formula	bond length (experimental) [Å]
CuF2(H2O)2 (C2/m, for O-H, 298 K)	0.98
BaLiF3 (perovskite, for Li-F)	2
MnO2 (rutile type, other two of the six M-X bonds, for Mn-O)	1.894
Rb1.75Pt(CN)4(H2O)1.5 (monoclinic, for Pt-Pt, 298 K)	2.94